Laboratory data

Experiment gives KAlSi3O8 (adularia, natural, 90.6 mol% Or, 7.4% Ab) a density of 2.577 g/cm³.

Experiment gives Eu (298 K) a density of 5.228 g/cm³.

Experiments find that Ca19Mg(Al10Mg2)Si18O68(OH)10 (P4/n, magnesiovesuvianite) has a density of 3.3 g/cm³.

Experiment gives Y1.34Gd0.6Eu0.06O3 (ceramic, cubic, Pr co-doped) a density of 5.92 g/cm³.

Experiment gives Sn (tetragonal, mineral, specific gravity) a density of 7.3 g/cm³.

Experiments find that PuB4 (tetragonal) has a density of 9.36 g/cm³.

Experiment gives Mg(BrO3)2(H2O)6 (cubic, 298 K) a density of 2.29 g/cm³.

Experiments find that NH3 (solid, 195 K) has a density of 0.81 g/cm³.

Experiment gives Kr (solid, solid at melting point, 116 K) a density of 2.826 g/cm³.

Experiment gives Cu6.084Pd78.416Si15.5 (amorphous) a density of 10.54 g/cm³.

Experiments find that AlB12 (specific gravity) has a density of 2.6 g/cm³.

Experiments find that Cu2ZnSnS4 (I-4, kesterite, X-ray density from cell and atomic weights, approximate) has a density of 4.6 g/cm³.